Laboratory data

- CaCO3 (R-3c, calcite): Vickers hardness (measured) 130 kgf/mm²
- CrSi2 (ceramic): Vickers hardness (measured) 1130 kgf/mm²
- Gd15Ni8Mg77 (white phase in two-phase quenched sample): Vickers hardness (measured) 260 kgf/mm²
- Ag (polycrystal, annealed, 298 K): Vickers hardness (measured) 26 kgf/mm²
- Ti (P63/mmc, polycrystal, α (hcp), commercially pure, heat-treated, 298 K): Vickers hardness (measured) 120 kgf/mm²
- Fe80P16C3B1 (amorphous): Vickers hardness (measured) 835 kgf/mm²
- SiC (F-43m, film, β, zincblende): Vickers hardness (measured) 2800 kgf/mm²
- VC (50 g load): Vickers hardness (measured) 2850 kgf/mm²